Measured properties

formula & method & density [g/cm³] \\
\hline
NiS2 (Pa-3, vaesite, S-saturated phase) & experiment & 4.5 \\
MnCl2 (hexagonal, 298 K) & experiment & 3 \\
LiAlSiO4 (R-3, eucryptite) & experiment & 2.7 \\
BaZr2F10 (α) & experiment & 4.3 \\
Mn2P (hexagonal) & experiment & 6.3 \\
CaCO3 (R-3c, calcite, natural, analysed, nearly pure) & experiment & 2.7 \\
ZnO (zincite, given as specific gravity) & experiment & 5.7 \\
CsCeGeS4 (orthorhombic, calculated from X-ray cell) & experiment & 4 \\
Cu0.091Ni0.909 (polycrystal, 293 K) & experiment & 8.9 \\
PbSO4 (Pnma, anglesite, calculated from X-ray cell) & experiment & 6.4 \\
V3O5 (Magnéli phase) & experiment & 4.8 \\
Cr2O3 (hexagonal, listed as specific gravity) & experiment & 5.2 \\
PbTiO3 (ceramic) & experiment & 7.8 \\
Ti2S3 & experiment & 3.7 \\
W (specific gravity 60/60 F, 289 K) & experiment & 19 \\
As4Se4 (P21/c, monoclinic) & experiment & 4.8 \\